formula, source, cohesive energy [kJ/mol]
Sc (enthalpy of atomization), experimental, 377
"Sc (sublimation enthalpy at 298.15 K, 298 K)", experimental, 381
"Na (standard enthalpy of atomization, 298 K)", experimental, 107.3
Co (enthalpy of sublimation), experimental, 424